Reported measurements

Researchers measured Re (298 K) and found that its heat capacity is 25.31 J/(mol K).

Researchers measured CdBr2 (298.15 K) and found that its heat capacity is 76.71 J/(mol K).

Researchers measured Cu (fcc, 298 K) and found that its heat capacity is 24.6 J/(mol K).

When Ce (fcc, 298 K) is measured, the heat capacity is 24.6 J/(mol K).

Researchers measured S and found that its heat capacity is 24.2 J/(mol K).

Researchers measured YBa2Cu4O8 (approximate value, 298 K) and found that its heat capacity is 321 J/(mol K).

When Ca10(PO4)6F2 (apatite, 298.15 K) is measured, the heat capacity is 751.9 J/(mol K).

Researchers measured PbO (yellow form, 298.15 K) and found that its heat capacity is 48.53 J/(mol K).

Researchers measured CdF2 (Fm-3m, C1 (fluorite), 298.15 K) and found that its heat capacity is 66.9 J/(mol K).

When Al2O3 (α, 300 K) is measured, the heat capacity is 79.45 J/(mol K).

When FeSe2 (Pnnm, marcasite, 298.68 K) is measured, the heat capacity is 72.96 J/(mol K).

When Mg2SiO4 (forsterite) is measured, the heat capacity is 118 J/(mol K).

When NH4NO3 (solid, 298 K) is measured, the heat capacity is 139 J/(mol K).

Researchers measured La and found that its heat capacity is 29 J/(mol K).

Researchers measured NaCl (Fm-3m, rock salt (B1), 298 K) and found that its heat capacity is 49.69 J/(mol K).

Researchers measured Cs (Im-3m, bcc) and found that its heat capacity is 31.1 J/(mol K).

Researchers measured K (298.15 K) and found that its heat capacity is 29.46 J/(mol K).

Researchers measured Nb (mean over 0-100 C, 273 to 373 K) and found that its heat capacity is 24.2 J/(mol K).

When Pd (mean over the range, 273 to 373 K) is measured, the heat capacity is 25.5 J/(mol K).

Researchers measured NbO (300 K) and found that its heat capacity is 41.3 J/(mol K).

Researchers measured SiC (polycrystal, β, CVD material) and found that its heat capacity is 28.4 J/(mol K).

Researchers measured Tl (P63/mmc, hcp, 293 K) and found that its heat capacity is 26.53 J/(mol K).

Researchers measured Li3N (P6/mmm, C32, 298 K) and found that its heat capacity is 77.74 J/(mol K).

When ZrF4 (monoclinic, 298 K) is measured, the heat capacity is 103.7 J/(mol K).